The band gap of CdTl2Se4 is 0.84 eV.

Consider TlSbSe2, which has a band gap of about 0.82 eV.